Table 2. Band gap of some solids
Material	$E_g$ (eV)
AsOsZr	0
Pb2As2S5	1.64